Laboratory data

Researchers measured SiC (whisker, maximum value, 298 K) and found that its Young's modulus is 689 GPa.

Researchers measured Al2O3 (1073 K) and found that its Young's modulus is 353 GPa.

When Ta (commercially pure) is measured, the Young's modulus is 186 GPa.

Researchers measured Ti66.9Nb23.5Ta2.1Zr4.8O2.7 (bcc β, composition converted from nominal wt.%) and found that its Young's modulus is 80 GPa.

When Mg (hcp) is measured, the Young's modulus is 48 GPa.

Researchers measured Fe0.773Al0.227 and found that its Young's modulus is 158 GPa.

When Mo (1143 K) is measured, the Young's modulus is 270 GPa.

When Ir (fcc, 293 K) is measured, the Young's modulus is 528 GPa.

When Hf (hcp) is measured, the Young's modulus is 141 GPa.

Researchers measured TiB2 (ceramic, commercial ceramic, density 4.3 g/cm3) and found that its Young's modulus is 540 GPa.

Researchers measured Ti (polycrystal, 99.9% iodide titanium) and found that its Young's modulus is 110 GPa.

When Y3Al5O12 (laser rod material) is measured, the Young's modulus is 317 GPa.

Researchers measured B (reinforcing fibre in composites) and found that its Young's modulus is 412 GPa.

When SiO2 (amorphous, silica glass) is measured, the Young's modulus is 70.6 GPa.

When Ta2O5 (film, anodic oxide on sputtered Ta, 480 nm, 298 K) is measured, the Young's modulus is 140 GPa.

When Be2C (cubic, 293 K) is measured, the Young's modulus is 343 GPa.

When Nb2Be17 (polycrystal, 298 K) is measured, the Young's modulus is 296 GPa.

Researchers measured W (293 K) and found that its Young's modulus is 396 GPa.

Researchers measured Ti (293 K) and found that its Young's modulus is 112.6 GPa.

Researchers measured GaP (F-43m, zincblende, on (111) plane, along in (111) plane) and found that its Young's modulus is 144 GPa.

Researchers measured PuO2 (Fm-3m, ceramic, fluorite, corrected to full density, 300 K) and found that its Young's modulus is 249 GPa.

When Y2O3 (Raytran commercial grade) is measured, the Young's modulus is 164 GPa.

Researchers measured SrZrO3 (perovskite) and found that its Young's modulus is 170 GPa.

Researchers measured Rb (bcc) and found that its Young's modulus is 2.72 GPa.

When SiC (ceramic, density 3.1 g/cm3) is measured, the Young's modulus is 414 GPa.

When SmS (Fm-3m, polycrystal, NaCl type) is measured, the Young's modulus is 88.18 GPa.

Researchers measured BaB6 (Pm-3m, CaB6 type) and found that its Young's modulus is 385 GPa.

Researchers measured Al2O3 (ceramic, 298 K) and found that its Young's modulus is 360 GPa.

Researchers measured Au (polycrystal, wrought, annealed) and found that its Young's modulus is 79.9 GPa.

Researchers measured Pb (298 K) and found that its Young's modulus is 23.17 GPa.

When Al2O3 (R-3c, sapphire, along 75 deg to c) is measured, the Young's modulus is 386 GPa.

When BeO (ceramic, α, hexagonal, 99.5% pure, bulk density 2.90 g/cm3) is measured, the Young's modulus is 352 GPa.